Reported measurements

[experimental] K2Ag2SnSe4 (monoclinic): density = 4.845 g/cm³
[experimental] GeBi4Te7 (trigonal, from X-ray cell): density = 7.638 g/cm³
[experimental] Ba2Mn0.67In0.33UO6 (cubic perovskite type, from lattice constant): density = 7.37 g/cm³
[experimental] H2O (P41212, ice IX, 110 K): density = 1.16 g/cm³
[experimental] ErAl: density = 7.082 g/cm³
[experimental] HgTlAs3S6 (simonite, calculated from the unit cell): density = 5.036 g/cm³
[experimental] Eu (Im-3m, bcc, 298 K): density = 5.259 g/cm³
[experimental] KMnCl3 (tetragonal perovskite): density = 2.67 g/cm³